Values from experiment

| compound | density [g/cm³], experimental |
|---|---|
| BaZn2Fe16O27 (W-type hexaferrite) | 5.37 |
| SiO2 (high-temperature tridymite, high-temperature form) | 2.23 |